compound & method & shear modulus [GPa] \\
\hline
B4C (ceramic, density 2.50 g/cm3) & experiment & 185 \\
Ti (polycrystal, alpha, commercial purity, 99.5% Ti) & experiment & 44.8 \\
KCl (Fm-3m, rocksalt) & experiment & 10.5 \\
Al2SiO5 (Pnma, sillimanite) & experiment & 92.9 \\
Mg (minimum over crystal directions, 298 K) & experiment & 16.7 \\
Pb (approximate, rounded average value) & experiment & 5 \\
Fe (polycrystal, 293 K) & experiment & 82.4 \\
Ar (solid, Hill average of single-crystal elastic constants, 76.8 K) & experiment & 1 \\
KI (Fm-3m, rock salt, Hill average of single-crystal constants, 300 K) & experiment & 5.91 \\
KCl (Fm-3m, sylvite, 298 K) & experiment & 9.4 \\
Fe & experiment & 80.4 \\
Ru & experiment & 172 \\
FeNiCo (polycrystal) & experiment & 60 \\
Mg3.41Al1.18Si3.41O12 (majorite-pyrope garnet, 298 K) & experiment & 89 \\
As2S3 (amorphous, glass, listed for glass transition range) & experiment & 6.24 \\
Fe2SiO4 (polycrystal, fayalite, polycrystalline average, 298 K) & experiment & 51 \\